The band gap in HfS2 amounts to around 1.96 eV. Ba3S(GeOS3) is a wide-gap material with a band gap of 3.63 eV.